As measured, Ga2S3 (F-43m, α, zincblende type) is found to have a density of 3.63 g/cm³.

Gd (one of several solid forms) was studied experimentally, and its density equals 7.9 g/cm³.